Reported measurements

Co0.672Ti0.328 | lab-measured | Curie temperature 17 K